HoB2C2 (P4/mbm, onset of incommensurate antiferromagnetic order; further transition at 5 K) | experimental | Néel temperature 5.9 K
Mn0.2Cr0.8Sb | experimental | Néel temperature 588 K
FeVO4 | experimental | Néel temperature 22 K
Cr0.996Si0.004 | experimental | Néel temperature 277 K
UAl8Mn4 (I4/mmm, ThMn12 type, approximate, from susceptibility anomaly) | experimental | Néel temperature 180 K
Mn3RhN (perovskite) | experimental | Néel temperature 226 K
NiS (B8, first-order transition) | experimental | Néel temperature 265 K
Ca3(Ru0.83Cr0.17)2O7 (at 0.5 T) | experimental | Néel temperature 86 K
MnO (Fm-3m, powder, rock-salt, approximate, from magnetic (111) line intensity) | experimental | Néel temperature 120 K
MnS (fcc magnetic-ion lattice) | experimental | Néel temperature 160 K
SrFeO3 (perovskite) | experimental | Néel temperature 134 K
FeCl2 (R-3m, CdCl2 type) | experimental | Néel temperature 23.6 K
GdH2 | experimental | Néel temperature 21 K
CsNiF3 (hexagonal) | experimental | Néel temperature 2.61 K
Fe3F8(H2O)2 (ordering of Fe3+ sublattice; Fe2+ stays paramagnetic) | experimental | Néel temperature 157 K
SrFe2As2 (spin density wave, coincides with structural transition, approximate) | experimental | Néel temperature 200 K
HoFeO3 (orthorhombic, Fe sublattice ordering, hydrothermal sample) | experimental | Néel temperature 641 K
FeOOH (goethite) | experimental | Néel temperature 393 K
MnS (α) | experimental | Néel temperature 154 K
ErBa2Cu3O6.5 (Er moment ordering, superconducting sample, oxygen content approximate) | experimental | Néel temperature 0.53 K
ErCrO3 | experimental | Néel temperature 133 K
NiSeO4 (Cmcm, orthorhombic) | experimental | Néel temperature 27 K
Rb2MnF4 (I4/mmm, tetragonal) | experimental | Néel temperature 38 K
GdS | experimental | Néel temperature 50 K
MnS (γ, bulk, approximate) | experimental | Néel temperature 80 K
GdPdSn (Pnma, TiNiSi type) | experimental | Néel temperature 14.5 K
Gd2O2S (ceramic) | experimental | Néel temperature 5.2 K
Fe70Ru30 (P63/mmc, ε (hcp)) | experimental | Néel temperature 60 K
Tm (hexagonal) | experimental | Néel temperature 56 K
Sr2IrO4 (canted antiferromagnet, weak ferromagnetic moment) | experimental | Néel temperature 240 K
FeOOH (goethite (α)) | experimental | Néel temperature 367 K
AgF2 (Pbca, orthorhombic) | experimental | Néel temperature 163 K